Measured properties

| compound | thermal conductivity [W/(m K)], lab-measured |
|---|---|
| Hf (273 to 373 K) | 22.2 |